Experimental results

As measured, ZrO2 (298 K) is found to have a Young's modulus of 220 GPa.
PbTiO3 (tetragonal, c domain, out-of-plane polarization, along c) was studied experimentally, and its Young's modulus equals 54.2 GPa.
As measured, Al (polycrystal, quasistatic, commercial heat-exchanger material, 525 K) is found to have a Young's modulus of 66 GPa.
C (film, diamond, polycrystalline MPACVD film on Si, few valid indents, indenter blunting, nanoindentation) was studied experimentally, and its Young's modulus equals 1240 GPa.